Experimental results

compound, source, band gap [eV]
"CuInSe2 (film, direct, wavelength modulated absorption, 100 K)", measured, 0.98
"InSb (F-43m, zincblende, 80 K)", measured, 0.23
"SnWO4 (Pnna, α, orthorhombic)", measured, 1.7
"In2S3 (Fd-3m, cubic, approximate)", measured, 2.0